formula & method & unit cell \\
\hline
CeB4 (P4/mbm, D1_e (ThB4 type)) & experiment & a = 7.198 Å, c = 4.085 Å \\
GaN (P63mc, film, wurtzite, compressively strained c-oriented MOCVD film on sapphire) & experiment & c = 5.188 Å \\
Mg(AsO3OH)(H2O)7 (rösslerite) & experiment & a = 6.692 Å, b = 25.744 Å, c = 11.538 Å \\
CaMg(CO3)2 (R-3, dolomite) & experiment & a = 4.84 Å, c = 15.95 Å \\